Experimental results

[lab-measured] UAl2 (Fd-3m, MgCu2 type, directly measured, not X-ray density): density = 8.21 g/cm³
[lab-measured] SiC (beta): density = 3.16 g/cm³
[lab-measured] ZnS (F-43m, sphalerite, given as specific gravity): density = 4 g/cm³
[lab-measured] Gd2Fe14B (tetragonal): density = 7.9 g/cm³
[lab-measured] Be (given as specific gravity, 293 K): density = 1.848 g/cm³
[lab-measured] Os (293 K): density = 22.7 g/cm³
[lab-measured] Ti2AlN (211 MAX phase, theoretical density from lattice parameters): density = 4.31 g/cm³
[lab-measured] Po (β, rhombohedral): density = 9.5 g/cm³
[lab-measured] TlGa(SO4)2(H2O)12 (alum): density = 2.477 g/cm³
[lab-measured] Si3N4 (whisker, given as specific gravity): density = 3.2 g/cm³
[lab-measured] P (red): density = 2.296 g/cm³
[lab-measured] Cr2Hf (P63/mmc, C14): density = 10.2 g/cm³
[lab-measured] Al11(PO4)9(OH)6(H2O)38 (vashegyite): density = 1.93 g/cm³
[lab-measured] Sb (rhombohedral, 293 K): density = 6.69 g/cm³
[lab-measured] BaTiO3 (ceramic, sintered, made by direct writing, near full density): density = 6.01 g/cm³
[lab-measured] Pd (293.15 K): density = 12.08 g/cm³